Experimental results

ZnO (film, undoped, SILAR-grown) | experimental | optical gap 3.09 eV
Ti0.95Co0.05O2 (I41/amd, film, anatase, nominal composition, UV-visible transmission) | experimental | optical gap 3.2 eV
Ga0.87Zn0.13N0.87O0.13 (powder, diffuse reflectance) | experimental | optical gap 2.6 eV
As40S60Ag1 (amorphous, photon energy where absorption coefficient is about 8 cm-1, optical transmission, 298 K) | experimental | optical gap 2.01 eV
TiO2 (I41/amd, film, anatase, Mn-doped, Mn/Ti 10 at.%, Tauc plot) | experimental | optical gap 3.38 eV
CeOs4P12 (filled skutterudite, optical) | experimental | optical gap 0.3 eV
CdS (film, hexagonal, pulsed laser deposited at 400 °C, optical transmission) | experimental | optical gap 2.48 eV
As2S3 (amorphous, film, spin-coated from ethanolamine solution, UV annealed 1 h, Tauc extrapolation) | experimental | optical gap 2.32 eV
ZnO (P63mc, film, wurtzite, direct, undoped, annealed at 450 C in air, Tauc plot, 298 K) | experimental | optical gap 3.25 eV
Mg0.36Zn0.64O (film, from alpha squared fit, film grown by PLD, optical transmittance, 298 K) | experimental | optical gap 4.15 eV
CdO (polycrystal, indirect, degenerate n-type, annealed at 900 C, Burstein-shifted, photocurrent spectroscopy) | experimental | optical gap 1.1 eV
Si (amorphous, film, hydrogenated a-Si:H, about 5 nm thick, spectroscopic ellipsometry) | experimental | optical gap 1.79 eV
SbSeI (optical absorption) | experimental | optical gap 1.63 eV
La0.6Y1.4O3 (film, hexagonal, optical absorption) | experimental | optical gap 5.7 eV
Si (295 K) | experimental | optical gap 1.11 eV
ZrO2 (film) | experimental | optical gap 5.26 eV
GeS (amorphous, film, approximate, quadratic extrapolation, possibly nonstoichiometric, optical absorption) | experimental | optical gap 1.5 eV
V2O5 (orthorhombic, E parallel b, along b) | experimental | optical gap 2.19 eV
ZnO (film, wurtzite, Ga-doped (GZO), sputtered at room temperature on polyimide) | experimental | optical gap 3.55 eV
SnS (film, orthorhombic, direct, 3% Sb doped, as deposited, Tauc plot, 298 K) | experimental | optical gap 1.7 eV
Ti0.95Zr0.05O2 (P42/mnm, ceramic, rutile, diffuse reflectance Tauc plot) | experimental | optical gap 2.81 eV
ZnO (film, deposited at 200 C, annealed at 300 C, spectroscopic ellipsometry) | experimental | optical gap 3.19 eV
BiPO4 (powder, nanorods, direct-allowed Tauc plot, UV-vis diffuse reflectance) | experimental | optical gap 4.46 eV
AgSbSe2 (film, disordered NaCl cubic, approximate value) | experimental | optical gap 1.0 eV